Measured properties

As measured, Zn (273.2 K) is found to have a resistivity of 5.48 μΩ cm.